Reported measurements

[experimental] Nb4AlC3 (polycrystal, dense bulk, reaction-formed): Vickers hardness = 3.7 GPa
[experimental] B6O: Vickers hardness = 35 GPa
[experimental] SiC (ceramic, 2.2 wt% Al4C3 additive, hot pressed 2000 C, mixed polytypes): Vickers hardness = 22.7 GPa
[experimental] Cu (fcc, Meyer hardness, 1.08 HV, load about 2 N): Vickers hardness = 0.486 GPa